Researchers measured RbN3 and found that its melting point is 317 °C.

Researchers measured Pt0.899Ir0.101 (solidus) and found that its melting point is 1800 °C.